Values from experiment

Task: give the experimental result for CuAl2 (I4/mcm, at 440 nm, khatyrkite, R1 of polarised pair R1-R2, natural crystal with minor Zn).
Answer: reflectance 76 %

Task: give the experimental result for As8S9 (P2/c, at 625 nm, alacranite, R1, lower of two polarisations).
Answer: reflectance 14 %

Task: give the experimental result for Rh (at 550 nm, polished surface).
Answer: reflectance 76 %

Q: What reflectance has been measured for Zn (at 1130 nm)?
A: 70 %.

Task: give the experimental result for PbBi2S4 (galenobismutite, visible).
Answer: reflectance 42 %

Q: What reflectance has been measured for PbS (at 625 nm, galena, polished ore, in air, mean of many measurements)?
A: 40 %.

Q: What reflectance has been measured for CaWO4 (scheelite, white light, natural mineral, mean value)?
A: 10 %.

Q: What reflectance has been measured for Co (at 650 nm, polished surface, 293 K)?
A: 63 %.

Q: What reflectance has been measured for Se (at 12000 nm, crystalline)?
A: 30 %.

Task: give the experimental result for NiSbS (at 546 nm, ullmannite).
Answer: reflectance 47 %

Q: What reflectance has been measured for Mo (at 10000 nm, polished, near-normal incidence)?
A: 94 %.

Q: What reflectance has been measured for Mo (at 387.4 nm)?
A: 54 %.

Q: What reflectance has been measured for FeSbS (at 625 nm, gudmundite, mean over grains, unpolarised light, in air)?
A: 50 %.

Q: What reflectance has been measured for PtSb2 (Pa-3, at 400 nm, geversite)?
A: 59 %.

Task: give the experimental result for Si (at 200 nm).
Answer: reflectance 74 %

Task: give the experimental result for Cu2O (cuprite, visible light).
Answer: reflectance 26 %

Q: What reflectance has been measured for Pt (at 400 nm, polished surface, 293 K)?
A: 54 %.

Q: What reflectance has been measured for MnO(OH) (at 550 nm, manganite, greatest principal value)?
A: 21 %.

Task: give the experimental result for Rh (film, at 650 nm, freshly evaporated).
Answer: reflectance 81 %

Q: What reflectance has been measured for Ag3Mn2Pb4Sb7As4S24 (P21/c, at 548.3 nm, oyonite, Rmin, polarized, in air)?
A: 32 %.

Task: give the experimental result for Ag3AsS3 (at 600 nm, proustite, maximum).
Answer: reflectance 30 %

Q: What reflectance has been measured for CuAgSe (at 400 nm, eucairite, R1, polished section)?
A: 35 %.

Task: give the experimental result for Ni18Bi3AsS16 (at 650 nm, arsenohauchecornite, tetragonal, R2, higher of two polarised values).
Answer: reflectance 52 %

Task: give the experimental result for Al (film, at 1500 nm, coated plane mirror, directional-hemispherical).
Answer: reflectance 97 %